Laboratory data

Q: What density has been measured for Mg2SiO4 (theoretical density)?
A: 3.2 g/cm³.

Task: give the experimental result for NaCa2Al5Si5O20(H2O)6 (thomsonite).
Answer: density 2.336 g/cm³

Q: What density has been measured for HgI2 (α)?
A: 6.28 g/cm³.

Task: give the experimental result for AgCl.
Answer: density 5.57 g/cm³

Task: give the experimental result for S (β (monoclinic)).
Answer: density 1.958 g/cm³

Q: What density has been measured for Hg3Se2Br2?
A: 7.6 g/cm³.

Task: give the experimental result for Yb (Fm-3m, fcc).
Answer: density 7 g/cm³

Task: give the experimental result for Be (initial density of shock-test sample).
Answer: density 1.851 g/cm³

Task: give the experimental result for Tm (hex).
Answer: density 9.31 g/cm³

Task: give the experimental result for VP (hexagonal).
Answer: density 4.7 g/cm³

Q: What density has been measured for PdAl2Cl8 (P21/c, X-ray density from cell)?
A: 2.36 g/cm³.

Task: give the experimental result for Mg3Al2Si3O12 (pyrope garnet).
Answer: density 3.5 g/cm³

Task: give the experimental result for P (lower of two allotrope values, 293 K).
Answer: density 1.8 g/cm³

Q: What density has been measured for LiAl5O8 (spinel)?
A: 3.606 g/cm³.

Q: What density has been measured for Cu2Mg2(PO4)2(OH)2(H2O)5 (nissonite, calculated from unit cell)?
A: 2.74 g/cm³.

Task: give the experimental result for Pr9K(SiO4)6O2 (P63/m, apatite type, calculated from X-ray cell).
Answer: density 5.48 g/cm³